Experimental results

Experiment gives BaPrFe2O6 (oxygen-deficient (O6-δ), average including chemical expansion, 298 to 1073 K) a linear thermal expansion coefficient of 17 10⁻⁶/K.